[lab-measured] Mn (I-43m, polycrystal, alpha, 273 to 373 K): linear thermal expansion coefficient = 22.8 10⁻⁶/K
[lab-measured] Nd (4 K): linear thermal expansion coefficient = -0.8 10⁻⁶/K
[lab-measured] Sr0.7La0.2TiO3 (perovskite, approximate mean value): linear thermal expansion coefficient = 11.8 10⁻⁶/K
[lab-measured] NH4Cl (solid, 401.4 K): linear thermal expansion coefficient = 98.72 10⁻⁶/K
[lab-measured] AlN (298 to 1273 K): linear thermal expansion coefficient = 5.5 10⁻⁶/K
[lab-measured] Pu (β, high-temperature phase, true measurement temperature unclear): linear thermal expansion coefficient = 38 10⁻⁶/K
[lab-measured] Y2(MoO4)3 (orthorhombic Sc2(WO4)3 type, along b, 298 to 1073 K): linear thermal expansion coefficient = -6.57 10⁻⁶/K
[lab-measured] CaO (ceramic, 96.3% dense, 298 to 2273 K): linear thermal expansion coefficient = 16 10⁻⁶/K
[lab-measured] MgO (543 K): linear thermal expansion coefficient = 12.8 10⁻⁶/K
[lab-measured] Hg (solid, in the basal plane, 85 to 194 K): linear thermal expansion coefficient = 37.5 10⁻⁶/K
[lab-measured] Sn (white, in the basal plane, 293 K): linear thermal expansion coefficient = 16.5 10⁻⁶/K
[lab-measured] SiO2 (amorphous, quartz glass, 289 to 1255 K): linear thermal expansion coefficient = 0.54 10⁻⁶/K
[lab-measured] Ca (500 K): linear thermal expansion coefficient = 26 10⁻⁶/K
[lab-measured] Ta (2000 K): linear thermal expansion coefficient = 9.4 10⁻⁶/K
[lab-measured] Al2O3 (hexagonal, 293 to 1273 K): linear thermal expansion coefficient = 8.6 10⁻⁶/K
[lab-measured] Fe5C2 (along a, 96 to 301 K): linear thermal expansion coefficient = 4.9 10⁻⁶/K
[lab-measured] Al2SiO5 (andalusite, natural sample, along b, 298 to 1273 K): linear thermal expansion coefficient = 9.13 10⁻⁶/K
[lab-measured] Se (hexagonal, in the basal plane, 298 K): linear thermal expansion coefficient = 73.9 10⁻⁶/K
[lab-measured] SrB6 (Pm-3m, CaB6 type, mean value): linear thermal expansion coefficient = 6.7 10⁻⁶/K
[lab-measured] Sn (Fd-3m, α, diamond structure, 220 K): linear thermal expansion coefficient = 5.4 10⁻⁶/K
[lab-measured] Cr (163 K): linear thermal expansion coefficient = 5.22 10⁻⁶/K
[lab-measured] Al (polycrystal, annealed, EC grade (1350) commercial-purity aluminium): linear thermal expansion coefficient = 23.6 10⁻⁶/K
[lab-measured] Cr2GeC (211 MAX phase, along a): linear thermal expansion coefficient = 12.9 10⁻⁶/K
[lab-measured] GaAs (F-43m, zincblende, nominal 20-1000 C mean, from bond distances, 293 to 1273 K): linear thermal expansion coefficient = 6.7 10⁻⁶/K